- Cu3P (hexagonal): unit cell (measured) a = 6.942 Å
- (ZrO2)0.98(Y2O3)0.02 (ceramic, tetragonal, fluorite-type pseudocubic cell): unit cell (measured) a = 5.095 Å, c = 5.18 Å
- V2O3 (R-3c, corundum, 298 K): unit cell (measured) c = 14.002 Å
- V0.765Si0.235 (Pm-3n, A15, slightly Si-deficient V3Si, composition approximate): unit cell (measured) a = 4.726 Å
- Ba3ZnTa2O9 (ceramic, perovskite, hexagonal cell, sintered 1650 C, 2 h): unit cell (measured) c = 7.093 Å
- Ce4Si2O7Se3 (tetragonal): unit cell (measured) a = 12.217 Å, c = 14.566 Å
- Bi2Sr2CaCu2O8 (orthorhombic, unspecified oxygen excess): unit cell (measured) a = 5.408 Å
- DyMn0.5Fe0.5O3 (powder, orthorhombic perovskite): unit cell (measured) a = 5.615 Å, b = 7.54 Å, c = 5.298 Å
- PON (powder, cristobalite type, quenched after nonhydrostatic compression to 65 GPa): unit cell (measured) a = 4.66 Å, c = 7.03 Å
- GdCo0.5Cu0.5 (YNi type): unit cell (measured) a = 4.202 Å, b = 7.39 Å, c = 5.551 Å
- RuP (MnP type (B31), Pbnm setting): unit cell (measured) a = 6.12 Å, b = 5.52 Å, c = 3.168 Å
- Cu8SiSe6 (cubic): unit cell (measured) a = 10.17 Å
- Li10SnP2S12 (tetragonal, 100 K): unit cell (measured) a = 8.706 Å, c = 12.739 Å
- SmFeNi4: unit cell (measured) a = 4.954 Å, c = 4 Å
- LuPO4 (I41/amd, zircon): unit cell (measured) a = 6.792 Å, c = 5.955 Å
- EuThF6 (LaF3 type): unit cell (measured) a = 7.124 Å, c = 7.36 Å
- Mn4K2P10O30(H2O)18 (P21/a setting): unit cell (measured) a = 14.546 Å, b = 15.211 Å, c = 9.86 Å
- CeFe2Ge2 (I4/mmm, CeAl2Ga2 type): unit cell (measured) a = 4.07 Å
- CaSrFe1.5Mn0.5O5.5 (Pm-3m, cubic, oxygen content approximate): unit cell (measured) a = 3.828 Å
- PbS (galena): unit cell (measured) a = 5.94 Å
- Cr3B4 (orthorhombic): unit cell (measured) a = 2.984 Å, b = 13.02 Å, c = 2.954 Å
- Ag3Pb2Sb3S8 (diaphorite, monoclinic): unit cell (measured) c = 5.89 Å
- Sr6Bi2Na2(PO4)6F2 (P63/m, apatite): unit cell (measured) a = 9.67 Å, c = 7.246 Å
- Ti (P63/mmc, α (hcp), extrapolated to zero oxygen content, 294 K): unit cell (measured) a = 2.951 Å, c = 4.683 Å